Experiments find that Nd2Co7Fe7B (g site, for Nd, 293 K) has an ordered moment of 2.1 μB. Experiments find that CoO (NaCl type, for Co) has an ordered moment of 3.6 μB. Experiment gives Ni43Mn38Ga19 (Fm-3m, L2_1, Ni on Ni site, austenite close below Curie temperature, 2 T, for Ni, 340 K) an ordered moment of 0.098 μB. Experiments find that CeRu2Ge2 (for Ce, along c) has an ordered moment of 2 μB.